Experimental results

formula & method & Debye temperature [K] \\
\hline
Fe (value used to scale measured specific heat to Debye curve) & experiment & 453 \\
InP (F-43m, zinc blende, calorimetric) & experiment & 425 \\
Pd (elastic, 0 K) & experiment & 275 \\
C48Cs (calorimetric) & experiment & 319 \\
KCl (Fm-3m, NaCl type, elastic) & experiment & 230 \\
K (for T near half the Debye temperature, calorimetric) & experiment & 100 \\
I (calorimetric, 22 to 298 K) & experiment & 106 \\
KCl (Fm-3m, rocksalt, harmonic high-temperature limit, calorimetric) & experiment & 235 \\
Th (effective value at T near half the Debye temperature, calorimetric) & experiment & 140 \\
CaO (calorimetric) & experiment & 560 \\
Pd (from specific heat at T near half the Debye temperature, calorimetric) & experiment & 275 \\
Zn (P63/mmc, hcp) & experiment & 234 \\
Mn (complex cubic) & experiment & 380 \\
Te (Debye fit near T = 0.3 theta, calorimetric) & experiment & 130 \\
Os (P63/mmc, hcp, 298 K) & experiment & 400 \\
I & experiment & 108 \\
Fe (bcc (α), 0 K) & experiment & 457 \\
Ce (low-temperature value) & experiment & 139 \\
Ga (orthorhombic, from low-temperature heat capacity, calorimetric) & experiment & 317 \\
K (approximate, from temperature dependence of 40K recoil-free fraction) & experiment & 90 \\
Pt (fit at T near theta/2, calorimetric) & experiment & 225 \\
KMgF3 (Pm-3m, cubic perovskite, from room-temperature elastic constants, Hill average, elastic, 293 K) & experiment & 556 \\
Ca (calorimetric) & experiment & 239 \\
Bi (calorimetric) & experiment & 104 \\
As (limit T to 0 K, calorimetric) & experiment & 282 \\
Bi6Cu2Se3.6Cl0.4O6 (polycrystal, elastic) & experiment & 206 \\
Na (Im-3m, bcc, T = 0 limit, from lattice heat capacity at fixed volume, calorimetric, 0 K) & experiment & 152 \\
Ni (calorimetric) & experiment & 477 \\
KI (Fm-3m) & experiment & 132 \\
Zn (calorimetric, 1 to 20 K) & experiment & 321 \\
La0.35Y0.65 & experiment & 205 \\
Sb (mostly from low-temperature calorimetry) & experiment & 211 \\